Experimental results

W ((100) face, assuming average tip work function 4.50 eV, 77 K) by measurement -> work function 4.7 eV
Cu by measurement -> work function 4.45 eV
Cu (mean of literature values) by measurement -> work function 4.46 eV
MgIn2O4 (film, conducting sputtered film, 298 K) by measurement -> work function 4.7 eV